YFeO3 (at 220-350 GHz, along a, 298 K) was studied experimentally, and its refractive index equals 4.807. CdGeAs2 (I-42d, at 10600 nm, chalcopyrite, in the basal plane) was studied experimentally, and its refractive index equals 3.5. As measured, MnO(OH) (P21/c, at 589 nm, manganite, middle principal value) is found to have a refractive index of 2.25. As measured, CaSO4(H2O)2 (at 589 nm, gypsum, mean of the principal indices) is found to have a refractive index of 1.524. As measured, BaTiO3 (at 633 nm, ferroelectric, along c) is found to have a refractive index of 2.33. LiTaO3 (at 529.1 nm, along c) was studied experimentally, and its refractive index equals 2.2089. As measured, CdTe (Irtran-6, mean over 1-23 um) is found to have a refractive index of 2.7. BaCO3 (visible light, least principal value) was studied experimentally, and its refractive index equals 1.54. As measured, Na2CO3(H2O)10 (C2/c, at 589 nm, natron, middle principal value) is found to have a refractive index of 1.425. As measured, CuBr (at 535 nm) is found to have a refractive index of 2.16. Na3AlF6 was studied experimentally, and its refractive index equals 1.338. As measured, Na2Si4O9(H2O)5 (at 589 nm, makatite, least principal value) is found to have a refractive index of 1.472.